Reported measurements

composition	density (experimental) [g/cm³]
SbI3 (298 K)	4.9
Gd2Cl3 (Cm, X-ray density)	5.2
Rb (bcc)	1.5
CrB2 (ceramic, listed as bulk density)	5.2
Al2(UO2)3(PO4)2(OH)6(H2O)10 (phuralumite, monoclinic, calculated from X-ray cell)	3.5
KPb2Cl5 (monoclinic)	4.6
Cu2ZnSnS4 (tetragonal)	4.5
NaFe3Al6(BO3)3Si6O18(OH)4 (schorl, printed as specific gravity)	3.1